Experimental results

AuSn (197Au, relative to Au absorber, for Au) by measurement -> isomer shift 3 mm/s
FeTe0.95 (powder, doublet II, relative to Co57 in Pd source, for Fe, 298 K) by measurement -> isomer shift 0.29 mm/s
Na3Fe(CN)5(H2O) (centre shift relative to sodium nitroprusside, low-spin Fe(II), for Fe) by measurement -> isomer shift 0.31 mm/s